Laboratory data

As measured, ZnS (vacuum-cleaved surface, with Cu, 298 K) is found to have a Schottky barrier for electrons of 1.75 eV.
As measured, TiO2 (P42/mnm, rutile, n-type, in air, with Ru) is found to have a Schottky barrier for electrons of 0.1 eV.
SiC (P63mc, 4H, with Ni) was studied experimentally, and its Schottky barrier for electrons equals 1.59 eV.
As measured, Si ((111) face, type A epitaxial interface, 7-fold, with NiSi2) is found to have a Schottky barrier for electrons of 0.65 eV.
GaAs ((100) face, n-type, clean surface, with Au) was studied experimentally, and its Schottky barrier for electrons equals 0.87 eV.
Si (n-type, approximate typical value, with Mo) was studied experimentally, and its Schottky barrier for electrons equals 0.58 eV.
As measured, GaN (film, n-type, NH3-treated surface, annealed at 400 C, ideality 1.25, effective barrier lowered by interface defects, with Pt) is found to have a Schottky barrier for electrons of 0.81 eV.
As measured, GaAs (after 500 C heat treatment, ideality factor 1.04, with Al) is found to have a Schottky barrier for electrons of 0.79 eV.
Se (P21/c, α-monoclinic, with Au) was studied experimentally, and its Schottky barrier for electrons equals 1.3 eV.
As measured, HfO2 (film, monoclinic, with TiN) is found to have a Schottky barrier for electrons of 2 eV.
GaP (chemically prepared surface, with Pt, 298 K) was studied experimentally, and its Schottky barrier for electrons equals 1.45 eV.
GaAs (n-type, CE surface, with Pt, 300 K) was studied experimentally, and its Schottky barrier for electrons equals 0.9 eV.
Al2O3 (film, with W) was studied experimentally, and its Schottky barrier for electrons equals 3.9 eV.
Si ((111) face, n-type, with NiSi) was studied experimentally, and its Schottky barrier for electrons equals 0.62 eV.
As measured, SiC (P63mc, (000-1) face, 6H, n-type, C-face, as-deposited sputtered contact, with MoSi2) is found to have a Schottky barrier for electrons of 1 eV.
Ge (n-type, with Au) was studied experimentally, and its Schottky barrier for electrons equals 0.58 eV.